Experimental results

formula & method & static permittivity \\
\hline
Ba3NiNb1.5Sb0.5O9 (ceramic, at 6 GHz) & experiment & 20.2 \\
Y3Al0.75Fe4.25O12 (garnet) & experiment & 14.2 \\
PbMg0.25Mn0.25Nb0.5O3 (ceramic, cubic perovskite, approximate value, 273 K) & experiment & 1200 \\
BaFeF4 (at 100 MHz, along b, 298 K) & experiment & 17 \\
NaCl (table mostly at 300 K) & experiment & 5.9 \\
NiWO4 (eps33, 5 to 500 kHz, along c, 298 K) & experiment & 19.7 \\
CuCl (zincblende, clamped) & experiment & 7.5 \\
Mg3Nd4Al44O75 (ceramic, magnetoplumbite, microwave, nominal composition, minor unknown phase, 298 K) & experiment & 15 \\
Ba3La2Ti2Nb1.5Ta0.5O15 (ceramic, microwave) & experiment & 47.9 \\
(NH4)2BeF4 (at 100 kHz, in the basal plane, 123 K) & experiment & 7.8 \\
BiNb0.95Sb0.05O4 (ceramic, microwave frequency) & experiment & 44.5 \\
BaTiO3 (small-signal, approximate, below Curie temperature, along c) & experiment & 150 \\
KH2PO4 (at 39.6 GHz, along c, 298 K) & experiment & 19.6 \\
LiF (at about 10 MHz, constant stress, 293 K) & experiment & 9.036 \\
SiO2 (quartz, 100 Hz to 10 MHz) & experiment & 4.6 \\
SiC (4H, 300 K) & experiment & 10 \\
BeO (ceramic, 99% pure, at 1 MHz, 773 K) & experiment & 6.9 \\
Ca0.7Y0.3Ti0.7Al0.3O3 (ceramic, microwave frequency) & experiment & 38 \\
Bi2Zn0.6667Nb1.3333O7 (ceramic, monoclinic zirconolite-like pyrochlore, approximate) & experiment & 80 \\
BaTiO3 (free (constant stress), along poling direction) & experiment & 168 \\
GaAs (temperature doubtful, printed as about 20 K) & experiment & 13.08 \\
SiC (298 K) & experiment & 9.7 \\
Ba3La2Ti2NbTaO15 (ceramic, at microwave frequencies) & experiment & 46.5 \\
K0.16Na0.84NbO3 (film, at 10 or 100 kHz) & experiment & 320 \\
Bi2ZnB2O7 (eps33 component, constant stress, along c, 298 K) & experiment & 18.3 \\
SiO2 (amorphous, fused silica, at 10 GHz, 573 K) & experiment & 3.78 \\
ZnO (P63mc, zincite, clamped, in the basal plane) & experiment & 8.33 \\
BaTiO3 (constant stress, perpendicular to poling, along a) & experiment & 1600 \\
BN (ceramic, hexagonal, hot-pressed, 100 Hz to 100 MHz, 298 K) & experiment & 4.15 \\
SrTiO3 (cubic) & experiment & 300 \\
SrCl2 (Fm-3m, fluorite, low temperature) & experiment & 6.94 \\
SbSI (along b, 298 K) & experiment & 25 \\